Experimental results

MnOOH (manganite (γ)) | measured | unit cell a = 8.88 Å, b = 5.25 Å, c = 5.71 Å